Reported measurements

Experiments find that (PbMg0.3333Nb0.6667O3)0.67(PbTiO3)0.33 (poled, free (constant stress), along c) has a static permittivity of 8200.